{"formula": "Cs2O (Cs 5p, for Cs)", "source": "lab-measured", "core-level binding energy [eV]": 12}
{"formula": "CuCN (2p3/2 main peak, for Cu)", "source": "lab-measured", "core-level binding energy [eV]": 934.1}
{"formula": "Fe3O4 (2p1/2, for Fe)", "source": "lab-measured", "core-level binding energy [eV]": 723.5}
{"formula": "Os (5s, for Os)", "source": "lab-measured", "core-level binding energy [eV]": 88}